Experimental results

Experiment gives ZnSO4(H2O) (C2/c, at 589 nm, gunningite, middle principal value) a refractive index of 1.576.

Experiments find that Mg3Si2O5(OH)4 (at 589 nm, antigorite, middle principal value) has a refractive index of 1.566.

Experiments find that ZnSe (infrared ATR material) has a refractive index of 2.43.

Experiments find that Pt(NH3)2Br2 (isomer with NH3 trans to NH3, greatest principal value) has a refractive index of 1.923.